Reported measurements

As measured, P (crystalline reference form, 298 K) is found to have a heat capacity of 23.824 J/(mol K).
HgO (298 K) was studied experimentally, and its heat capacity equals 44.1 J/(mol K).
As measured, Zn (P63/mmc, hcp, 273 K) is found to have a heat capacity of 25.1 J/(mol K).
As measured, SnCl2 is found to have a heat capacity of 80.61 J/(mol K).
As measured, PbO (298 K) is found to have a heat capacity of 45.77 J/(mol K).
SiO2 (quartz, 273 K) was studied experimentally, and its heat capacity equals 43.8 J/(mol K).
FeSO4 (298 K) was studied experimentally, and its heat capacity equals 100.6 J/(mol K).
As measured, VCl3 (298 K) is found to have a heat capacity of 93 J/(mol K).
As measured, Ge (Fd-3m, diamond structure, 300 K) is found to have a heat capacity of 23.38 J/(mol K).
CaCO3 (273 K) was studied experimentally, and its heat capacity equals 76 J/(mol K).
PH4I (298 K) was studied experimentally, and its heat capacity equals 110.9 J/(mol K).
As measured, HgO (red form, 298.15 K) is found to have a heat capacity of 45.73 J/(mol K).